Reported measurements

According to lab measurements, Cu (99.90 wt% electrolytic tough pitch) has a linear thermal expansion coefficient of 17 10⁻⁶/K. According to lab measurements, TiN (293 to 2473 K) has a linear thermal expansion coefficient of 9.1 10⁻⁶/K.